Reported measurements

[lab-measured] Pb3Sb2Bi2S9 (incongruent): melting point = 685 °C